Values from experiment

Researchers measured TmS (for Tm) and found that its effective paramagnetic moment is 7.4 μB.